Values from experiment

compound & method & standard entropy [cal/(mol K)] \\
\hline
UO3 (α, orthorhombic, 298 K) & experiment & 23.76 \\
Fe(OH)3 (precipitated, 298.15 K) & experiment & 25.5 \\
Al (298 K) & experiment & 6.8 \\
NiSeO3 (298 K) & experiment & 24.7 \\
KAl(SO4)2 (298 K) & experiment & 48.9 \\
Ta (bcc) & experiment & 9.9 \\
UO2.67 (298 K) & experiment & 22.51 \\
Ce2S3 (cubic, 298 K) & experiment & 43.1 \\
HgO (Pnma, montroydite (red), 298.15 K) & experiment & 16.8 \\
MgO (microcrystalline, 298 K) & experiment & 6.67 \\
AlAs (298 K) & experiment & 14.4 \\
GaAs (298 K) & experiment & 15.34 \\
Se (298.15 K) & experiment & 10.14 \\
RbCl (298 K) & experiment & 22.9 \\
AgBr (298 K) & experiment & 25.6 \\
MgBr2 & experiment & 28.5 \\
I2 (298 K) & experiment & 27.8 \\
Yb (298 K) & experiment & 14.45 \\
HgCl2 (298 K) & experiment & 35 \\
V2O4 (298 K) & experiment & 24.65 \\
CaHPO4(H2O)2 (298.15 K) & experiment & 47.1 \\
Na2Si2O5 (β, form stable up to 951 K, 298 K) & experiment & 39.21 \\
CoCl2(H2O)2 (298.15 K) & experiment & 45 \\
Bi (rhombohedral) & experiment & 13.56 \\